By experiment, one obtains for InSb (band curvature, light holes, 298 K) a hole mass of 0.015 m_e.
Measurements on Sb (semimetal, H-point hole ellipsoid, principal-axis mass, tilted 53 deg, along principal axis 3, 4.2 K) yield a hole mass of 0.05 m_e.
Measurements on PbS (longitudinal) yield a hole mass of 0.105 m_e.
By experiment, one obtains for Si (mean effective mass) a hole mass of 0.56 m_e.
By experiment, one obtains for Ag2Te (p-type sample, from transport analysis assuming acoustic phonon scattering (r = 0)) a hole mass of 0.17 m_e.
By experiment, one obtains for Si (density-of-states, heavy holes) a hole mass of 0.46 m_e.
By experiment, one obtains for Ge (2.5e+19 carriers per cm³, conductivity (optical) mass averaged over bands, from free-carrier susceptibility, heavily doped p-type) a hole mass of 0.3 m_e.
Measurements on Hg0.9Cd0.1Te (8.1e+18 carriers per cm³, p-type, heavy holes) yield a hole mass of 0.59 m_e.
Measurements on PbS (Fm-3m, rock-salt, 300 K) yield a hole mass of 0.09 m_e.
Measurements on GaAs (averaged mass) yield a hole mass of 0.47 m_e.
By experiment, one obtains for TlCl (Pm-3m, CsCl structure, polaron mass, X point, along perpendicular) a hole mass of 0.98 m_e.
Measurements on Ge (averaged effective mass) yield a hole mass of 0.39 m_e.
By experiment, one obtains for InAs (500 to 800 K) a hole mass of 0.33 m_e.
By experiment, one obtains for Ge (Fd-3m, diamond, heavy holes) a hole mass of 0.32 m_e.
Measurements on PbSe (Fm-3m, rock salt, longitudinal, 77 K) yield a hole mass of 0.08 m_e.
By experiment, one obtains for Si (average over directions, heavy holes) a hole mass of 0.5 m_e.